compound	solid solubility (experimental) [per cm³]
Si (maximum, for W)	9e+13
Si (for Ga, 1255 K)	2.6e+19
SiC (solubility limit, for Au)	1e+17
InAs (co-doping, Zn/Se = 1:1, for Zn + Se, 973 K)	5.4e+20
Ge (maximum, for S)	5e+15
Si (maximum equilibrium (retrograde) solubility, for As)	1.8e+21
Ge (maximum, for Co)	2e+15
Si (for Sb, 1423 K)	4.5e+19
Si (approximate, Czochralski wafer, no internal gettering, for Fe, 1023 K)	5e+11
Ge (maximum (retrograde), equilibrium, for Sb)	1.2e+19
Si (for Ga, 1373 K)	3.5e+19
Ge (for Cd, 1113 K)	2e+18
Si (approximate, for P, 1223 to 1473 K)	1.6e+21
Si (near-intrinsic Si, equilibrium with liquid phase, for Au, 1373 K)	4.7e+16
Si (maximum, for Be)	5e+17
Si (for Li, 1473 K)	6.5e+19
Ge (maximum, for Tl, 1190 K)	9.5e+18
Si (maximum, for Co)	2e+16
Ge (for Cu, 1073 K)	2e+16
Si (intrinsic at diffusion temperature, for Cr, 1473 K)	2.1e+15
Ge (equilibrium, approximate, for B, 1123 K)	5e+18